Gap
- Sc2Se3: 2.13 eV
- PtSc: 0 eV